Values from experiment

[experimental] CdTe (Sn is the alpha phase, with Sn): size of the valence band offset = 1.1 eV
[experimental] CuGaSe2 (with CdS): size of the valence band offset = 0.9 eV
[experimental] Ga2O3 (film, oxide grown by MBE, with GaAs, GaAs's edge is higher): size of the valence band offset = 2.6 eV
[experimental] CuInSe2 (with ZnSe): size of the valence band offset = 0.7 eV
[experimental] Al0.3Ga0.7As (approximate, read from graph of experimental values, with GaAs): size of the valence band offset = 0.16 eV
[experimental] Si (amorphous, film, hydrogenated amorphous Si (a-Si:H, p-type) on crystalline Si (n-type), with Si): size of the valence band offset = 0.4 eV
[experimental] ZnGeN2 (film, average of Zn 3d and Ge 3d results, with GaN, ZnGeN2's edge is higher): size of the valence band offset = 1.55 eV
[experimental] InAs ((001) face, with AlSb, AlSb's edge is higher): size of the valence band offset = 0.18 eV
[experimental] GaAs ((100) face, intrinsic interface without Si interlayer, with AlAs): size of the valence band offset = 0.4 eV
[experimental] AlAs (with GaAs): size of the valence band offset = 0.46 eV
[experimental] ZnTe (with HgTe): size of the valence band offset = 0.3 eV
[experimental] InN (with GaN, InN's edge is higher): size of the valence band offset = 0.58 eV
[experimental] (Al0.20Ga0.80)2O3 (film, Al2O3 deposited by ALD, with Al2O3, (Al0.20Ga0.80)2O3's edge is higher): size of the valence band offset = 0.23 eV
[experimental] Si (approximate; thermally grown amorphous oxide on silicon, with SiO2, Si's edge is higher): size of the valence band offset = 4.7 eV
[experimental] GaN ((0001) face, sputtered polycrystalline ZnO on GaN(0001), type II, with ZnO): size of the valence band offset = 0.53 eV
[experimental] AlN ((0001) face, wurtzite, with GaN): size of the valence band offset = 0.7 eV
[experimental] ZnSe (film, (001) face, Ga-rich interface, upper end of observed variation, with GaAs): size of the valence band offset = 1.1 eV
[experimental] GaN (film, GaN/AlN order, SiC or Al2O3 substrate, with AlN, GaN's edge is higher): size of the valence band offset = 0.6 eV
[experimental] SiO2 (plasma oxidation of Si, with GaN, GaN's edge is higher): size of the valence band offset = 2 eV
[experimental] Ge ((111) face, probably less accurate; Ge vacuum-deposited on cleaved Si(111) 2x1, with Si, Ge's edge is higher): size of the valence band offset = 0.2 eV
[experimental] InN (wurtzite, nonpolar, nanorod heterostructure, with AlN, InN's edge is higher): size of the valence band offset = 1.4 eV
[experimental] HfO2 (film, on H-terminated p-Si(100), with Si, Si's edge is higher): size of the valence band offset = 2.22 eV
[experimental] In0.52Al0.48As (with In0.53Ga0.47As, In0.53Ga0.47As's edge is higher): size of the valence band offset = 0.19 eV
[experimental] Si (barrier for hole injection from Si into gate oxide, with SiO2, Si's edge is higher): size of the valence band offset = 4.6 eV